{"formula": "Au (intrinsic part, residual resistivity subtracted, 120 K)", "source": "experimental", "resistivity [μΩ cm]": 0.796}
{"formula": "Al (film, epitaxial (111) CVD film, 1 um thick, about 0.1% Si)", "source": "experimental", "resistivity [μΩ cm]": 2.7}
{"formula": "Pu (α, 298 K)", "source": "experimental", "resistivity [μΩ cm]": 145}
{"formula": "Pt0.9Ir0.1 (293 K)", "source": "experimental", "resistivity [μΩ cm]": 24.5}